Measured properties

[experimental] ZnO (for Zn): diffusion prefactor D0 = 170 cm²/s